Measured properties

When SiC (6H, donor, quasi-cubic k1 site, for N) is measured, the defect level below the conduction band is 140 meV. Researchers measured Si (donor, excited state 1s(E), for Sb) and found that its defect level below the conduction band is 30.5 meV. When GaP (deep donor, O on P site, for O) is measured, the defect level below the conduction band is 896 meV. When Ge (donor, for Bi) is measured, the defect level below the conduction band is 12.7 meV.